Laboratory data

compound, source, diffusion coefficient [cm²/s]
"GaAs (at Zn concentration 4e20 cm-3, elemental Zn source, for Zn, 1273 K)", measured, 7e-08
"Ag0.9595Zn0.0405 (for Ag, 1153 K)", measured, 2.62e-09
"Ag0.892Cd0.108 (partial (intrinsic) coefficient in concentration gradient, for Cd, 1086.6 K)", measured, 5.76e-09
"MgO (polycrystal, undoped, LiF process, oxygen fugacity about 1e4 Pa, for Mg, 1623 K)", measured, 1.3e-12
"Al0.99Cu0.01 (for Cu, 881 K)", measured, 7.92e-09
"Cu0.131Ag0.340Au0.529 (ternary interdiffusion, main coefficient, Au as solvent, for Ag, 998 K)", measured, 1.3e-10
"FeO (self-diffusion, for Fe, 1273 K)", measured, 9e-08
"Si (for Si, 1667 K)", measured, 3e-12
"Cu (for Ag, 1173 K)", measured, 1.3e-09
"Fe (austenite, limit of zero carbon content, for C, 1400 K)", measured, 1.2e-06
"Ge (for As, 1073 K)", measured, 1e-11
"Zr (polycrystal, α, fast component, more favourable grain orientation, for Co, 897 K)", measured, 5.5e-09
"LiNbO3 (for Fe, 1273 K)", measured, 1.8e-11
"PbTe (tracer, Te saturated, for Pb, 973 K)", measured, 3.2e-10
"Si (for B, 1373 K)", measured, 5e-13
"Fe (Fm-3m, γ (fcc), for Ni, 1373 K)", measured, 8e-12